{"formula": "Cu3AsS3.25 (tennantite)", "source": "lab-measured", "density [g/cm³]": 4.642}
{"formula": "U (Cmcm, α, 293 K)", "source": "lab-measured", "density [g/cm³]": 19}
{"formula": "Pb2Bi2S5 (cosalite)", "source": "lab-measured", "density [g/cm³]": 6.76}
{"formula": "Ga2O3 (R-3c, α (corundum), X-ray density, 297 K)", "source": "lab-measured", "density [g/cm³]": 6.4762}
{"formula": "RuO2 (293 K)", "source": "lab-measured", "density [g/cm³]": 7.2}
{"formula": "C (P63/mmc, graphite)", "source": "lab-measured", "density [g/cm³]": 2.2}
{"formula": "K2Mg(SO4)2(H2O)4 (C2/m, leonite, calculated from X-ray cell)", "source": "lab-measured", "density [g/cm³]": 2.203}
{"formula": "NbN (ε, hexagonal)", "source": "lab-measured", "density [g/cm³]": 8.4}